FeCl3 by measurement -> Néel temperature 8.6 K
MnPt (atomically ordered) by measurement -> Néel temperature 970 K
CeRu2Al10 by measurement -> Néel temperature 27.3 K
FeOOH (Pnma, goethite, approximate value) by measurement -> Néel temperature 400 K
YMnO3 (P63cm, hexagonal) by measurement -> Néel temperature 75 K
NdCoSi2 (Cmcm, CeNiSi2 type) by measurement -> Néel temperature 2.5 K
Mn0.80Pd1.20 by measurement -> Néel temperature 613 K
CoCl2(H2O)6 by measurement -> Néel temperature 2.275 K
CePtSn (orthorhombic, CeNiSn type) by measurement -> Néel temperature 7.5 K
FeMnAs (P4/nmm, tetragonal) by measurement -> Néel temperature 463 K
SrMn3P4O14 (P21/c, powder, onset of long-range spiral order; second magnetic transition at lower temperature) by measurement -> Néel temperature 2.2 K
EuPb3 (in 6.5 kOe field) by measurement -> Néel temperature 20 K